Experiment gives K a Poisson's ratio of 0.352.
Experiment gives Pt0.697Ir0.303 (673 K) a Poisson's ratio of 0.354.
Experiment gives Cd (isotropic solid, 293 K) a Poisson's ratio of 0.3.
Experiment gives Ta (Im-3m, bcc, 298 K) a Poisson's ratio of 0.34.
Experiments find that Th (Fm-3m, fcc (α-Th), annealed, 298 K) has a Poisson's ratio of 0.27.
Experiments find that Cu0.7Zn0.3 (298 K) has a Poisson's ratio of 0.35.
Experiments find that Si3N4 (ceramic, engineering ceramic) has a Poisson's ratio of 0.26.
Experiments find that Si (maximum in (111) plane) has a Poisson's ratio of 0.262.
Experiment gives V (bcc) a Poisson's ratio of 0.37.
Experiment gives U (polycrystal, α, cast, 298 K) a Poisson's ratio of 0.22.
Experiment gives Sn (298 K) a Poisson's ratio of 0.34.
Experiment gives Fe2SiO4 (Pnma, olivine, Hill average of single-crystal constants, 298 K) a Poisson's ratio of 0.336.
Experiment gives Pb (polycrystal, cast rod) a Poisson's ratio of 0.446.
Experiment gives Si3N4 (ceramic, commercial dense grade N600A) a Poisson's ratio of 0.24.
Experiment gives Mg0.75Fe0.25Al2O4 (Fd-3m, spinel, Hill average from single-crystal constants) a Poisson's ratio of 0.291.
Experiments find that KNa3Al4Si4O16 (nepheline, hexagonal, Hill average from measured single-crystal stiffnesses, 298 K) has a Poisson's ratio of 0.225.
Experiments find that Yb0.13Ba0.10Co4Sb12 (polycrystal, spark plasma sintered) has a Poisson's ratio of 0.2.
Experiment gives Sn (commercial purity) a Poisson's ratio of 0.36.
Experiments find that Al has a Poisson's ratio of 0.344.
Experiments find that Li has a Poisson's ratio of 0.36.
Experiments find that MgCO3 (R-3c, calcite type, Hill average from measured single-crystal stiffnesses, 298 K) has a Poisson's ratio of 0.251.
Experiments find that SiC (ceramic, sintered, density 2.98 g/cm3) has a Poisson's ratio of 0.13.
Experiment gives Bi0.5Sb1.5Te3 (polycrystal, melt spun, plasma activated sintered) a Poisson's ratio of 0.28.
Experiments find that MnO (Fm-3m, rock salt, Hill average of single-crystal constants, 296 K) has a Poisson's ratio of 0.299.